HgSn is a metal, with no band gap. It takes 2.17 eV to lift an electron across the band gap of Na4SnSe4.